{"formula": "Ta (bcc)", "source": "measured", "melting point [K]": 3266}
{"formula": "Nb (cubic)", "source": "measured", "melting point [K]": 2743}
{"formula": "SnS", "source": "measured", "melting point [K]": 1155}
{"formula": "Mo (Im-3m, bcc)", "source": "measured", "melting point [K]": 2897}
{"formula": "MoO3", "source": "measured", "melting point [K]": 1069}
{"formula": "TeF4", "source": "measured", "melting point [K]": 403}
{"formula": "In2Te3 (F-43m, sphalerite, high-temperature)", "source": "measured", "melting point [K]": 940}
{"formula": "Ar (solid, triple point, 0.68 atm)", "source": "measured", "melting point [K]": 83.7}
{"formula": "WC", "source": "measured", "melting point [K]": 3163}
{"formula": "Cr2O3 (hexagonal)", "source": "measured", "melting point [K]": 2603}
{"formula": "WCl6 (I)", "source": "measured", "melting point [K]": 554.6}
{"formula": "KMgF3 (Pm-3m, perovskite)", "source": "measured", "melting point [K]": 1343}
{"formula": "TlClO4 (cubic)", "source": "measured", "melting point [K]": 778}
{"formula": "AgGaSe2", "source": "measured", "melting point [K]": 1130}
{"formula": "SO2", "source": "measured", "melting point [K]": 198}
{"formula": "CaCl2 (distorted rutile)", "source": "measured", "melting point [K]": 1055}
{"formula": "Hg (α, rhombohedral)", "source": "measured", "melting point [K]": 234}
{"formula": "PdAl", "source": "measured", "melting point [K]": 1918}
{"formula": "CdTe (F-43m, zincblende)", "source": "measured", "melting point [K]": 1367}
{"formula": "Hf", "source": "measured", "melting point [K]": 2480.2}
{"formula": "Y2O3", "source": "measured", "melting point [K]": 2690}
{"formula": "CoBr2", "source": "measured", "melting point [K]": 951.15}
{"formula": "MoB4", "source": "measured", "melting point [K]": 2080}
{"formula": "Kr (solid, triple point)", "source": "measured", "melting point [K]": 115.7}